Laboratory data

Measurements on Sb (along c, 373 K) yield a Seebeck coefficient of 24 μV/K.
Measurements on Pu (α, approximate) yield a Seebeck coefficient of 14 μV/K.
Measurements on K (Im-3m, bcc, 293.15 K) yield a Seebeck coefficient of -12 μV/K.
By experiment, one obtains for MoSe2 (P63/mmc, 2H, n-type, carrier density 0.35 to 1.6e17 per cm3, in the basal plane) a Seebeck coefficient of -900 μV/K.